Values from experiment

ThS2 was studied experimentally, and its pressure derivative of the bulk modulus equals 2.
Li (isothermal, 298 K) was studied experimentally, and its pressure derivative of the bulk modulus equals 3.33.
Mg2GeO4 was studied experimentally, and its pressure derivative of the bulk modulus equals 4.2.
Mg3Al2Si3O12 (pyrope, garnet, with K0 = 175 GPa) was studied experimentally, and its pressure derivative of the bulk modulus equals 4.5.